According to lab measurements, W (Im-3m, bcc, 293 K) has a thermal conductivity of 155 W/(m K).